Experimental results

When Si (donor ionisation energy, for P) is measured, the defect level below the conduction band is 45 meV.

Researchers measured SiC (4H, donor, approximate activation energy, for N) and found that its defect level below the conduction band is 70 meV.

When Ge (donor, substitutional, for As) is measured, the defect level below the conduction band is 14.04 meV.

Researchers measured SiC (P63mc, film, 6H, donor, hexagonal site, implanted epilayer, for P) and found that its defect level below the conduction band is 80 meV.

Researchers measured CdTe (donor, Cl on Te site, halogen-compensated semi-insulating, for Cl) and found that its defect level below the conduction band is 28 meV.

When ZnO (donor, approximate, for H) is measured, the defect level below the conduction band is 50 meV.

Researchers measured Si (double donor, singly ionized (+/2+), ground state 1s(A1), isolated tetrahedral site, for Se) and found that its defect level below the conduction band is 593.3 meV.

Researchers measured Al0.7Ga0.3N (donor on group-III site, corrected for compensation, for Si) and found that its defect level below the conduction band is 55 meV.

Researchers measured SiC (P63mc, 6H, donor, k1 site, for N) and found that its defect level below the conduction band is 137.6 meV.

Researchers measured ZnO (donor, for H) and found that its defect level below the conduction band is 35 meV.

Researchers measured C (Fd-3m, film, diamond, donor, ground state 1s(A1), optical transition energies plus effective-mass binding energies of excited states, for P) and found that its defect level below the conduction band is 604 meV.

When SiC (P63mc, 4H, donor, hexagonal site, for N, 298 K) is measured, the defect level below the conduction band is 61 meV.

Researchers measured Si (double donor, 0/+, isolated substitutional, 1s(A1) ground state, for S) and found that its defect level below the conduction band is 318.32 meV.

Researchers measured SiC (film, cubic, donor, for N) and found that its defect level below the conduction band is 53 meV.

When AlN (film, donor, Si-doped sample A, ND 4.1e18 cm-3, for Si) is measured, the defect level below the conduction band is 254 meV.

When Si (interstitial double donor, first ionization (0/+), for Mg) is measured, the defect level below the conduction band is 107 meV.